Laboratory data

composition, source, unit cell
"NaSmS2 (R-3m, α-NaFeO2 type)", experimental, "a = 4.056 Å, c = 19.87 Å"
"Ba3NiRuSbO9 (P63/mmc, powder, 6H-BaTiO3 type)", experimental, "a = 5.786 Å, c = 14.232 Å"
"MgSiO3 (enstatite, 300 K)", experimental, "a = 18.23 Å, b = 8.82 Å, c = 5.18 Å"
"Ba (Im-3m, bcc)", experimental, a = 5 Å
"CeYb3S6 (monoclinic, unique axis c (gamma angle given))", experimental, c = 3.92 Å
"TbFeO3 (powder, orthorhombic perovskite, Pbnm setting)", experimental, "a = 5.322 Å, b = 5.593 Å, c = 7.638 Å"
"Li0.8Ti2.2O4 (Fd-3m, spinel, approximate value, at approximate homogeneity limit)", experimental, a = 8.4 Å
K2PtF6 (J1_13 type), experimental, "a = 5.76 Å, c = 4.64 Å"
Cu2GeTe3 (tetragonal), experimental, a = 5.959 Å
NpF3 (LaF3 type), experimental, "a = 7.129 Å, c = 7.288 Å"
"Al2S3 (β, disordered-vacancy wurtzite type)", experimental, "a = 3.579 Å, c = 5.829 Å"
Al3Mg2 (cubic), experimental, a = 28.28 Å